formula, source, core-level binding energy [eV]
"LiCl (1s, relative to vacuum level, for Li)", lab-measured, 62.7
"ZnCO3 (1s, for O)", lab-measured, 531.8
"Si (L1 (2s), for Si)", lab-measured, 149
"Au (4f7/2, spectrometer calibration value, for Au)", lab-measured, 83.8
"PtAl2 (4f7/2, for Pt)", lab-measured, 72.1
"U (5p3/2, one-particle approximation not valid, for U)", lab-measured, 192
"RbCl (2p1/2, for Cl)", lab-measured, 200.7
"SnI2 (Sn 3d5/2, referenced to Au 4f5/2 at 87.0 eV, for Sn)", lab-measured, 486.6
"Tb (5s, exchange-split, for Tb)", lab-measured, 45.6
"MoSe2 (powder, Mo 3d5/2, nanosheets about 20 nm thick, mixed 2H and 3R, for Mo)", lab-measured, 229.4
"Y3Al5O12 (Ia-3d, garnet, Al 2p, tetrahedral Al site, doped with Pr and Mg, for Al)", lab-measured, 73.4
"LiBr (3s, for Br)", lab-measured, 256
"Cs (3d5/2, for Cs)", lab-measured, 726.6
"NaI (1s, for Na)", lab-measured, 1072.9
"Cs (3p1/2, for Cs)", lab-measured, 1071
"InCl3 (3d5/2, for In)", lab-measured, 445.7
"Li2SO4 (S 2p, C 1s reference 285 eV, for S)", lab-measured, 169.4
"MoS2 (film, S 2p3/2, in Ce-Ti-doped sputtered coating, C 1s at 284.8 eV, for S)", lab-measured, 162.4
"Nd (3p1/2, for Nd)", lab-measured, 1403
"TiO2 (I41/amd, film, anatase, 2p3/2, C 1s reference at 285.0 eV, for Ti)", lab-measured, 458.4
"Cr2O3 (film, line not stated; fitted component of passive film on Cr-Mo steel, for Cr)", lab-measured, 576.8
"Na8CeMo12O42 (3d5/2, C 1s = 285 eV, for Mo)", lab-measured, 232.7
"WS2 (film, 4f5/2, after 120 s Ar etch, for W)", lab-measured, 33.8
"TlFe2Se2 (2p3/2, for Fe, 100 K)", lab-measured, 708.04
"Rb (4p, for Rb)", lab-measured, 15
"Al2O3 (Al 2p, oxide at Al/polymer interface, for Al)", lab-measured, 74.95
"(ZrO2)92(Y2O3)7.8(Tb4O7)0.2 (Fm-3m, cubic (c-ZrO2), 1s, lower-energy of two peaks, before annealing, for O)", lab-measured, 530.2
"Tm (4d3/2, for Tm)", lab-measured, 180
"C (graphite, C 1s, sp2 component, for C)", lab-measured, 284.3
"K (3s, relative to Fermi level, for K)", lab-measured, 34.8
"Na2B4O7 (1s, for B)", lab-measured, 192
"RhCl3(H2O)3 (3d5/2, for Rh)", lab-measured, 310